Reported measurements

Ag (273 K) by measurement -> Seebeck coefficient 1.4 μV/K
Sb2Te3 (film, 1.4e+19 carriers per cm³, p-type, (00l)-oriented film, in the basal plane, 298 K) by measurement -> Seebeck coefficient 160 μV/K
WTe2 (orthorhombic, n-type, along c) by measurement -> Seebeck coefficient -30 μV/K
Pd (80 K) by measurement -> Seebeck coefficient 3.7 μV/K
Bi2.4Sr1.6CuO6 (oxygen content 6+delta, 180 K) by measurement -> Seebeck coefficient 37 μV/K
(Pb0.7Sr2Co0.3O3)(CoO2)1.79 (misfit layered, 298 K) by measurement -> Seebeck coefficient 120 μV/K
PtP2 (4.5e+18 carriers per cm³, n-type, grown from tin flux, carrier density varies between samples, 298 K) by measurement -> Seebeck coefficient -90 μV/K
Al63Cu25Fe12 (amorphous, film, sputtered film, approximate value, 300 K) by measurement -> Seebeck coefficient -2.6 μV/K
Cu (1000 K) by measurement -> Seebeck coefficient 5.36 μV/K
Al (273 K) by measurement -> Seebeck coefficient -1.85 μV/K
WSi2 by measurement -> Seebeck coefficient 9.6 μV/K
Mo2.75Ru0.25Sb7 (298 K) by measurement -> Seebeck coefficient 19 μV/K
Ag6.5Sb6.5Ge37Te50 (1.2e+21 carriers per cm³, cubic, p-type, carrier density at 300 K, 720 K) by measurement -> Seebeck coefficient 160 μV/K
Cu (1273 K) by measurement -> Seebeck coefficient 7 μV/K
Cr2N by measurement -> Seebeck coefficient -0.52 μV/K
Ag2Te (2.3e+17 carriers per cm³, β, n-type, listed composition Ag1.98Te0.91, 298 K) by measurement -> Seebeck coefficient -164 μV/K